Experimental results

Q: What ionisation energy has been measured for GaTe?
A: 4.95 eV.